Reported measurements

Cu6Hg2S5 (gortdrumite, natural, up to 3% Fe) by measurement -> unit cell a = 14.958 Å, b = 7.9 Å, c = 24.1 Å
NaCl (Fm-3m, NaCl type, 298 K) by measurement -> unit cell a = 5.63 Å